compound, source, magnetic anisotropy constant [MJ/m³]
"Fe0.35Ni0.65 (K1, 473 K)", experimental, 0.0012
Mn0.50Fe2.50O4 (298 K), experimental, -0.0016
"Sm0.38Y2.62Ga1.15Fe3.85O12 (film, garnet, uniaxial anisotropy of bubble film)", experimental, 0.0015
Ni49.3Mn29.9Ga20.8 (NM martensite), experimental, -0.22